Values from experiment

- MnAs (approximate): Curie temperature (measured) 310 K
- FeMn2Ge: Curie temperature (measured) 233 K
- TbFeAl (P63/mmc, MgZn2 type): Curie temperature (measured) 195 K
- LiFeCo3TeO8 (spinel): Curie temperature (measured) 162 K
- NiMnSb (cubic): Curie temperature (measured) 730 K
- Dy (ferromagnet to helix transition): Curie temperature (measured) 85 K
- UCoGe: Curie temperature (measured) 2.5 K
- TiFe0.5Co0.5: Curie temperature (measured) 45 K
- Ni (fcc, approximate): Curie temperature (measured) 630 K
- LaCo2P2: Curie temperature (measured) 125 K
- Mn3O4 (normal spinel): Curie temperature (measured) 43 K
- UAs0.6Se0.4 (approximate): Curie temperature (measured) 140 K